Experimental results

compound & method & pressure derivative of the bulk modulus \\
\hline
PdCoO2 (delafossite, 3rd-order Birch-Murnaghan fit to 10 GPa, error 0.5) & experiment & 0.7 \\
MnTe2 (Pnnm, marcasite) & experiment & 4 \\
NaF (298 K) & experiment & 5.2 \\
Ag (isothermal) & experiment & 5.6 \\
NaCl (isothermal, 298 K) & experiment & 5.28 \\
W & experiment & 4.33 \\
MgSiO3 (R-3, akimotoite, isothermal, NaCl pressure scale, bulk modulus fixed at 210 GPa, 298 K) & experiment & 5.6 \\
Al (adiabatic modulus, isothermal pressure derivative, 298 K) & experiment & 4.854 \\